Values from experiment

Sn2Rh (I4/mcm, CuAl2 type) was studied experimentally, and its unit cell equals a = 6.411 Å, c = 5.654 Å.

Sr2Cu(BO3)2 (β) was studied experimentally, and its unit cell equals a = 7.612 Å, b = 10.854 Å, c = 13.503 Å.